Values from experiment

## CdSe
Measured results
formation enthalpy: -136 kJ/mol

## FeF2 (298 K)
Measured results
formation enthalpy: -702.9 kJ/mol

## Fe3Si
Measured results
formation enthalpy: -93.72 kJ/mol

## NaBrO3
Measured results
formation enthalpy: -342.8 kJ/mol

## P4O6 (derived using P4O10 formation enthalpy of -2983.1 kJ/mol)
Measured results
formation enthalpy: -1640.1 kJ/mol

## PbB4O7 (298 K)
Measured results
formation enthalpy: -2858 kJ/mol

## BN (F-43m, cubic (c-BN), 298 K)
Measured results
formation enthalpy: -266.1 kJ/mol

## SmF2 (Fm-3m, CaF2 type, 298 K)
Measured results
formation enthalpy: -1180 kJ/mol

## AlF3 (R32, D0_14 type, 298 K)
Measured results
formation enthalpy: -1510.4 kJ/mol

## H4Fe(CN)6
Measured results
formation enthalpy: 462.8 kJ/mol

## MgCO3
Measured results
formation enthalpy: -1116 kJ/mol

## Ni(IO3)2 (298 K)
Measured results
formation enthalpy: -521 kJ/mol

## LuCl3
Measured results
formation enthalpy: -925.9 kJ/mol

## KCN (Fm-3m, cubic, 298.15 K)
Measured results
formation enthalpy: -113.47 kJ/mol

## MoO3(H2O)2 (P21/c, sidwillite, 298 K)
Measured results
formation enthalpy: -1387 kJ/mol

## B2S3 (298 K)
Measured results
formation enthalpy: -238.5 kJ/mol

## Al2O3 (R-3c, Cr2O3 type, 298 K)
Measured results
formation enthalpy: -1674 kJ/mol

## SiO2 (α quartz, 298 K)
Measured results
formation enthalpy: -910.74 kJ/mol

## TiO2 (298 K)
Measured results
formation enthalpy: -944 kJ/mol

## Ga2Te3 (α)
Measured results
formation enthalpy: -239 kJ/mol

## Hg2F2 (298 K)
Measured results
formation enthalpy: -497 kJ/mol

## NaIO3 (rhombic, 298 K)
Measured results
formation enthalpy: -480 kJ/mol

## Cu2O (298.15 K)
Measured results
formation enthalpy: -169 kJ/mol

## K2Cr2O7 (α, 298 K)
Measured results
formation enthalpy: -2033 kJ/mol